Experimental results

As measured, AlN (hexagonal (6mm)) is found to have a piezoelectric coefficient e33 of 1.55 C/m².